Reported measurements

Experiments find that InN (approximate) has a band gap of 0.7 eV.

Experiments find that KTaO3 (perovskite, indirect) has a band gap of 3.5 eV.

Experiment gives LiF (conduction band bottom, from excitonic interpretation of spectrum, optical absorption) a band gap of 13.6 eV.

Experiment gives GaAs (heavily doped p-type) a band gap of 1.4 eV.

Experiments find that K4Cu8Ge3S12 (cubic) has a band gap of 2.2 eV.

Experiments find that CdTe (F-43m, sphalerite, direct, approximate value at 0 K, optical absorption and photo-emf, 0 K) has a band gap of 1.6 eV.

Experiment gives WO3 (approximate) a band gap of 2.8 eV.

Experiment gives ZnSe (P63mc, wurtzite) a band gap of 2.8 eV.

Experiments find that SiO2 (amorphous, film, 40 nm ALD film on Si, XPS O 1s energy loss) has a band gap of 8.6 eV.

Experiments find that ZnO (direct, 300 K) has a band gap of 3.3 eV.

Experiments find that InSb (298 K) has a band gap of 0.2 eV.

Experiments find that SiO2 has a band gap of 8.9 eV.

Experiment gives ZnGeP2 (I-42d, chalcopyrite) a band gap of 2.0 eV.

Experiment gives TiO2 (P42/mnm, rutile, n-type) a band gap of 3.0 eV.

Experiments find that Nd4InSbS9 (tetragonal) has a band gap of 2.1 eV.

Experiment gives CuBr (F-43m, sphalerite, 298 K) a band gap of 3.0 eV.

Experiment gives InAs (direct, 300 K) a band gap of 0.4 eV.

Experiments find that CdAs2 (tetragonal, along c, 0 K) has a band gap of 1.0 eV.

Experiment gives CdTe (direct) a band gap of 1.5 eV.

Experiments find that GaInP2 (film, disordered, on (511) GaAs, exciton binding corrected, photoluminescence, 10 K) has a band gap of 2.0 eV.

Experiment gives B12P2 (rhombohedral, indirect, 298 K) a band gap of 3.4 eV.

Experiment gives GaN (β, direct, 300 K) a band gap of 3.2 eV.

Experiment gives GaN (film, direct; epitaxial on sapphire) a band gap of 3.5 eV.

Experiment gives Kr (solid, direct) a band gap of 11.6 eV.